compound	activation energy of diffusion (measured) [kJ/mol]
Al (polycrystal, for Co, 673 to 913 K)	174.6
Zn (for Ga, along c, 513 to 676 K)	77
Fe (γ, chemical diffusion, 0-0.7 at% Ti, for Ti, 1348 to 1498 K)	251.4
Ge (for Ge)	291
Fe (Fm-3m, austenite, for C, 1000 to 1667 K)	138.3
Zr (Im-3m, β (bcc), for C)	150.3
Co (polycrystal, ferromagnetic range, for Mn, 1133 to 1378 K)	232.4
Mg (hcp, for Mg, in the basal plane, 775 to 906 K)	138.2
Nb (polycrystal, for Nb, 2073 to 2273 K)	421.2
Cu (for In, 1043 to 1343 K)	193.6
KMg3(AlSi3O10)(OH)2 (phlogopite, for Ar)	243.2
Fe0.7Mn0.3 (chemical interdiffusion coefficient, for Mn, 1123 to 1573 K)	251.2
C (diamond, 4He, carbonado, lower-temperature segment, for He, 923 to 1823 K)	103
Zr0.90Mo0.10 (polycrystal, for Zr, 1473 to 1773 K)	205.2
Fe92Co8 (polycrystal, for Co, 1233 to 1493 K)	321.5
Er (P63/mmc, hcp (A3), for Er, in the basal plane, 1475 to 1685 K)	302.6
NaAlSi3O8 (albite, for Na, 573 to 1073 K)	176
Zr (Im-3m, polycrystal, β, for Sn)	163.3
Mg2SiO4 (Pnma, olivine, for O)	295
Mg1.8Fe0.2SiO4 (olivine, tracer, at fixed oxygen pressure, for O, along c, 1363 to 1773 K)	318
Mg (P63/mmc, hcp, bulk self-diffusion, for Mg)	135
AgBr (for Ag)	93.6
Ag (fcc, for Au)	190.19
Cu0.735Zn0.265 (for Zn, 1068 to 1163 K)	172
Al0.18Fe0.82 (polycrystal, α, paramagnetic state, for Fe, 973 to 1450 K)	171.5
Ti (β, for Ti)	131
Mg2SiO4 (forsterite, for O, 1548 to 1898 K)	372
Cr (Im-3m, bcc, for C)	110.9
Ti (β, high-temperature term of two-exponential fit, for Ta, 1300 to 1900 K)	335
SiO2 (for H2, 473 K)	42.7
Hf (α, for N, 823 to 1173 K)	242
Ni (fcc, high-temperature part of curved Arrhenius plot, for Ni, 815 to 1193 K)	357